{"formula": "NaAlSi3O8 (at 589 nm, triclinic, anisotropic crystal)", "source": "experimental", "refractive index": 1.529}
{"formula": "Mg3B7O13Cl (at 589 nm, β-boracite, cubic, high-temperature phase, above 265 C)", "source": "experimental", "refractive index": 1.6714}
{"formula": "NH3OHAl(SO4)2(H2O)12 (at 486.1 nm, alum)", "source": "experimental", "refractive index": 1.4698}
{"formula": "AlAs (300 K)", "source": "experimental", "refractive index": 3.2}
{"formula": "MgCa(CO3)2 (at 589 nm, along c)", "source": "experimental", "refractive index": 1.502}
{"formula": "Nd2Ti2O7 (at 526.5 nm, monoclinic, along b)", "source": "experimental", "refractive index": 2.27}
{"formula": "La0.64Ce1.02Pr0.09Nd0.25(CO3)3(H2O)4 (P21212, at 589 nm, calkinsite, natural mineral, greatest principal value)", "source": "experimental", "refractive index": 1.686}
{"formula": "SiO2 (amorphous, film, plasma-deposited)", "source": "experimental", "refractive index": 1.458}